Laboratory data

Task: give the experimental result for CsTlI4.
Answer: monoclinic angle β 105.14 °

Q: What monoclinic angle β has been measured for Cr3S4 (monoclinic, ordered)?
A: 91.5 °.

Task: give the experimental result for Tm2O3 (B-type).
Answer: monoclinic angle β 100.2 °

Q: What monoclinic angle β has been measured for Al2Si2O5(OH)4 (dickite)?
A: 96.8 °.

Task: give the experimental result for Li0.24PbTiS3 (lithium-intercalated PbTiS3, monoclinic).
Answer: monoclinic angle β 98.5 °

Task: give the experimental result for CsIn2(PO4)(HPO4)2(H2O)2.
Answer: monoclinic angle β 97.92 °

Q: What monoclinic angle β has been measured for Te(OH)6(NH4)2SO4?
A: 106.75 °.

Q: What monoclinic angle β has been measured for K2Sn2Se5 (monoclinic)?
A: 108.28 °.

Q: What monoclinic angle β has been measured for Fe2(OH)3Br (botallackite type)?
A: 91.35 °.

Task: give the experimental result for Bi0.7Yb1.3WO6.
Answer: monoclinic angle β 103.55 °

Task: give the experimental result for LiAlB2O5 (powder).
Answer: monoclinic angle β 120.05 °

Q: What monoclinic angle β has been measured for CaB3O4(OH)3(H2O) (colemanite)?
A: 110 °.

Task: give the experimental result for NdNH4P4O12 (monoclinic, PrNH4P4O12 type).
Answer: monoclinic angle β 110.8 °

Task: give the experimental result for NaAl(PO4)F (lacroixite, monoclinic).
Answer: monoclinic angle β 115.47 °

Q: What monoclinic angle β has been measured for NaAl(SO4)2(H2O)11 (mendozite)?
A: 92.47 °.

Q: What monoclinic angle β has been measured for Pb8OCl6(As2O5)2 (gebhardite)?
A: 85.2 °.

Q: What monoclinic angle β has been measured for TiS3 (monoclinic)?
A: 97.5 °.

Q: What monoclinic angle β has been measured for Mo2S3 (monoclinic)?
A: 102.43 °.

Task: give the experimental result for NaCa2Fe5Si6Al2O22(OH)2 (hastingsite).
Answer: monoclinic angle β 105.2 °

Task: give the experimental result for Ni2P4O12 (Cu2P4O12 type cyclotetraphosphate).
Answer: monoclinic angle β 118.46 °

Q: What monoclinic angle β has been measured for Ca2Fe5(Si8O22)(OH)2 (ferrotremolite (tremolite type))?
A: 104.5 °.

Q: What monoclinic angle β has been measured for CdEr4S7 (monoclinic, Y5S7 type)?
A: 105.5 °.

Q: What monoclinic angle β has been measured for BaAl2Si2O8 (paracelsian)?
A: 90 °.

Q: What monoclinic angle β has been measured for Cd(OH)2 (γ, nonstandard setting Im)?
A: 91.4 °.

Q: What monoclinic angle β has been measured for Er2S2O?
A: 99.631 °.

Q: What monoclinic angle β has been measured for CsH5(PO4)2?
A: 96.6 °.

Task: give the experimental result for Dy4B4O11F2 (Gd4B4O11F2 type).
Answer: monoclinic angle β 91.3 °

Q: What monoclinic angle β has been measured for SrAl2Si2O8 (monoclinic Sr-feldspar)?
A: 115.46 °.

Q: What monoclinic angle β has been measured for SbPO4 (monoclinic, SbPO4 type)?
A: 94.66 °.

Q: What monoclinic angle β has been measured for Ca3(PO4)2 (α-TCP)?
A: 126.35 °.

Task: give the experimental result for Ba2Li3(PO3)7.
Answer: monoclinic angle β 104.48 °

Q: What monoclinic angle β has been measured for TeCl4 (293 K)?
A: 116.82 °.